| composition | linear thermal expansion coefficient [10⁻⁶/K], measured |
|---|---|
| CeB6 (293 to 1073 K) | 7.3 |